{"formula": "Bi2Te3 (trigonal)", "source": "experimental", "melting point [K]": 858}
{"formula": "GdCl3", "source": "experimental", "melting point [K]": 875}
{"formula": "CdRb2(PO3)4 (congruent)", "source": "experimental", "melting point [K]": 1039}
{"formula": "V (bcc)", "source": "experimental", "melting point [K]": 2201}